Values from experiment

Ir (for Ir-Ir) | experimental | bond length 2.7 Å
CaAl2(Al2Si2)O10(OH)2 (Cc, margarite-2M1, mean over tetrahedral site T(12), about Si0.88Al0.12, for Si-O) | experimental | bond length 1.6 Å
CaMg(CO3)2 (approximate value, for Mg-O) | experimental | bond length 2.1 Å
Ge (for Ge-Ge) | experimental | bond length 2.4 Å
Cu2Ca2Si3O10(H2O)2 (kinnoite, Cu(1) square pyramidal site, four short bonds, for Cu-O) | experimental | bond length 1.9 Å
BaS (Fm-3m, NaCl type (B1), for Ba-S) | experimental | bond length 3.2 Å
RbHSeO4 (O coordinated by 3 metals only, for Se-O) | experimental | bond length 1.6 Å
Y3Fe5O12 (Ia-3d, garnet, tetrahedral Fe (24d site), for Fe-O) | experimental | bond length 1.9 Å
MnO2 (P42/mnm, pyrolusite, shortest, two of six bonds, for Mn-O) | experimental | bond length 1.9 Å
Po (R-3m, β, for Po-Po, 313 K) | experimental | bond length 3.4 Å
W (Pm-3n, beta-W (A15), for W-W) | experimental | bond length 2.5 Å
CuAgS (stromeyerite, linear Ag site, second bond, for Ag-S) | experimental | bond length 2.5 Å